Experiment gives Rb2KC60 a superconducting temperature of 24 K.
Experiments find that Tl1.83Ba2CuO6 (I4/mmm, tetragonal Tl-2201, oxygen content 6+delta; further annealed 500 C/2 h in argon) has a superconducting temperature of 50 K.